In the laboratory, BaFe12O19 (P63/mmc, polycrystal, M-type hexaferrite (magnetoplumbite), 2a site, alpha-Fe calibration, for Fe, 298 K) shows an isomer shift of 0.31 mm/s. According to lab measurements, Fe0.5NbS2 (relative to Fe metal, for Fe, 78 K) has an isomer shift of 0.86 mm/s.